(NH4)2Ca5(SO4)6(H2O) (at 589 nm, biaxial crystal) | measured | refractive index 1.58
PbS (at 83.77 nm) | measured | refractive index 0.619
CdS (at 589 nm, hexagonal (6mm), along c) | measured | refractive index 2.519
Pb3(PO4)2 (at 589 nm, hexagonal, in the basal plane) | measured | refractive index 1.969
Al2O3 (film, at 550 nm, coating material, approximate wavelength (visible)) | measured | refractive index 1.6
Ge (film, at 2000 nm, 298 K) | measured | refractive index 4.35
Al2O3 (R-3c, at 700 nm, ruby, doped with 0.05% Cr, along c) | measured | refractive index 1.755
Fe (at 360 nm, 45° angle of incidence, magneto-optic measurement, 298 K) | measured | refractive index 1.65
ZnTe (mean value over transmission range from 0.57 um) | measured | refractive index 2.7
Y3Al5O12 (ceramic, at 590 nm) | measured | refractive index 1.808
Ba2NaNb5O15 (at 1064.2 nm, orthorhombic, middle principal value, 298 K) | measured | refractive index 2.2567
S (at 589 nm, least principal value, 298 K) | measured | refractive index 1.95
Al2(PO4)(SO4)OH(H2O)9 (at 589 nm, sanjuanite, greatest principal value) | measured | refractive index 1.499
SrTiO3 (at 486.1 nm, Verneuil boule) | measured | refractive index 2.488
CaMgSiO4 (Pnma, at 589 nm, monticellite, synthetic, greatest principal value) | measured | refractive index 1.653
LaF3 (film, at 9000 nm) | measured | refractive index 1.52